composition	Schottky barrier for electrons (measured) [eV]
Al2O3 (film, oxide by thermal oxidation in O2 at 425 C, with Al)	2.9
Ta2O5 (film, assuming m* = 0.5 m0, thin WO2.9 interlayer, with W)	1.32
Ge (n-type, highest reported value, with Rh, 300 K)	0.4
SiC (film, 4H, n-type epilayer, with Ni)	1.8
Si (n-type, with Cu)	0.66
GaAs ((100) face, n-type, same for c(4x4), c(2x8) and (4x6) starting surfaces, with Al)	0.78
GaAs (n-type, as-grown textured NiAs layer, from I-V, with NiAs)	0.73
InP ((100) face, n-type, chemically etched surface, with Ni, 300 K)	0.36
SrTiO3 (film, approximate, with Ru)	1.5
SrBi2Ta2O9 (film, Pt/SBT/Pt capacitor, with Pt)	0.8
GaAs (n-type, amorphous alloy contact, as-sputtered, with Ir58Ta42)	0.64
GaAs (n-type, Pt/Ni bilayer contact, unreacted, with Ni)	0.88
GaAs (sputtered WSi2 under Ti-Pt-Au, ideality 1.4, with WSi2)	0.7
Hg0.3Cd0.7Te ((111) face, I:KI:HBr etched surface, with Cu, 293 K)	0.74
ZnO (ideality factor 1.0, with Pd)	0.96
Ge (vacuum-cleaved, with Au)	0.45
Ga2O3 (film, β, sputtered film annealed at 900 C, ideality factor 2.30, with Au, 298 K)	1.11
SiC (P63mc, (0001) face, 4H, n-type, as-deposited contact, with Pt)	1.817
GaAs (film, (100) face, 5e+16 carriers per cm³, n-type, clean interface, MBE layer, with Al)	0.77
Al2O3 (film, with Al)	1.1
Si (silicide grown in ultra-high vacuum, with ErSi1.7)	0.28
ZnO ((0001) face, O-terminated, n-type, with Ag)	0.8
In0.1Ga0.9N (film, 6e+17 carriers per cm³, n-type, contact annealed at 400 C, with Ir)	0.86
Si (n-type, cleaved surface, with Al)	0.77
Si (reacted at 536 C, with RhSi)	0.74
ZnO (untreated surface, ideality factor 1.40, with Pt, 298 K)	0.79
GaAs ((110) face, n-type, metal deposited as atoms at 60 K, Fermi level below CBM, with Au, 60 K)	0.87
GaN (chemically cleaned, air-exposed surface, with Cr)	0.58
GaAs ((110) face, n-type, atomically clean surface, with Pb, 300 K)	0.84
Si ((111) face, n-type Si, type-B epitaxial interface, flat-band, with NiSi2)	0.79
Si (n-type Si, with ErSi2)	0.28
GaAs (n-type, before irradiation, with Au)	0.91